[measured] BeO (ceramic, 99.5% beryllia, density 2.87 g/cm3): Young's modulus = 345 GPa
[measured] As2S3 (amorphous): Young's modulus = 16.3 GPa